Experimental results

## Ni44Cu2Mn43In11 (polycrystal, austenite, austenite phase, above martensitic transformation at 272 K)
Experimental results
Curie temperature: 325 K

## GdCd
Experimental results
Curie temperature: 264 K

## MnFe2O4 (Fd-3m, spinel, bulk)
Experimental results
Curie temperature: 603 K

## TbFeSi (P4/nmm, PbFCl type)
Experimental results
Curie temperature: 125 K

## Gd (bulk, approximate)
Experimental results
Curie temperature: 293 K

## Gd5Si2Ge2 (first-order transition with structural change)
Experimental results
Curie temperature: 272 K

## Tb0.1Zr0.9Fe2
Experimental results
Curie temperature: 636 K

## Dy (helical antiferromagnet to ferromagnet, on cooling)
Experimental results
Curie temperature: 85 K

## Fe0.48Co0.52Si
Experimental results
Curie temperature: 48 K

## Gd5Si4
Experimental results
Curie temperature: 336 K

## Sr2IrO4 (I41/acd, weak ferromagnet)
Experimental results
Curie temperature: 240 K

## TbFe4P12 (Im-3, filled skutterudite)
Experimental results
Curie temperature: 10 K

## Nd1.11Fe4B4
Experimental results
Curie temperature: 15 K

## Co2MnGa
Experimental results
Curie temperature: 700 K

## Y1.5Ca1.5Fe3.5Ge1.5O12
Experimental results
Curie temperature: 353 K

## Fe84B16 (amorphous)
Experimental results
Curie temperature: 595 K

## La0.05Gd0.95TiO3 (Pnma)
Experimental results
Curie temperature: 22 K

## Gd (approximate)
Experimental results
Curie temperature: 290 K

## GdN (film)
Experimental results
Curie temperature: 40 K

## Fe0.929Al0.071
Experimental results
Curie temperature: 1029 K

## La0.67Sr0.11Ba0.22MnO3
Experimental results
Curie temperature: 345 K

## FeV2O4
Experimental results
Curie temperature: 109 K

## EuLiH3
Experimental results
Curie temperature: 37.6 K

## Ce1.5Nd1.5Al (polycrystal, hexagonal)
Experimental results
Curie temperature: 25 K